Reported measurements

composition & method & elastic constant C66 [GPa] \\
\hline
FeSO4(H2O)7 (monoclinic, unique axis along z) & experiment & 5.6 \\
Fe2SiO4 (fayalite, 300 K) & experiment & 57.26 \\
U (α, 293 K) & experiment & 74 \\
BaTiO3 (4mm) & experiment & 113 \\